Values from experiment

formula, source, bond length [Å]
"Tm (P63/mmc, α, hcp (Mg type), mean over the 12 near neighbours, for Tm-Tm, 298 K)", lab-measured, 3.49
"ScPO4 (pretulite, for Sc-O)", lab-measured, 2.153
"Na8B18Se18 (P21/c, average, exocyclic, for B-Se, 298 K)", lab-measured, 1.91
SrS (for Sr-S), lab-measured, 2.99
"CaMgSi2O6 (C2/c, diopside, C-centered clinopyroxene, mean of 8, M2 site, for Ca-O)", lab-measured, 2.498
"Na (P63/mmc, α (hcp, Mg type), phase stable below 36 K, for Na-Na)", lab-measured, 3.77
"Li8Zn2Ge3 (trigonal R3c, longer of two non-equivalent bonds, for Zn-Ge)", lab-measured, 2.547
"Pu (monoclinic, for Pu-Pu, 298 K)", lab-measured, 2.57
"VB2 (P6/mmm, AlB2 type, for V-B)", lab-measured, 2.3
"Li2BeSiO4 (γ, average in BeO4 groups, for Be-O)", lab-measured, 1.647
BaO2(H2O)8 (for O-O), lab-measured, 1.48
"Cu(N3)2 (first azide ion, other bond, for N-N)", lab-measured, 1.199
"FeSbS (P21/c, arsenopyrite type, middle of three Fe-Sb bonds, for Fe-Sb)", lab-measured, 2.563
"LaMnO3 (Pnma, shortest of three in distorted octahedron, for Mn-O)", lab-measured, 1.9169
"Ni56Nb44 (amorphous, for Ni-Ni)", lab-measured, 2.48
"Cu3(ZrF7)2(H2O)16 (bridging F, longer, for Zr-F)", lab-measured, 2.185
"CuCl (P63mc, wurtzite, for Cu-Cl)", lab-measured, 2.399
ZnTe (for Zn-Te), lab-measured, 2.64
"CaMgSi2O6 (diopside, mean over SiO4 tetrahedron, for Si-O)", lab-measured, 1.635
K2WO4 (for W-O), lab-measured, 1.79
"Co2SiO4 (Imma, beta (modified spinel), mean, M2 octahedron, for Co-O)", lab-measured, 2.117
"LiCl (solid compared with melt, probably near melting point, for Li-Cl)", lab-measured, 2.66
"Mn(NH4)2(PO3)4 (P21/c, shortest P-O distance, terminal oxygen, for P-O)", lab-measured, 1.43
"GdN (Fm-3m, NaCl type (B1), for Gd-N)", lab-measured, 2.487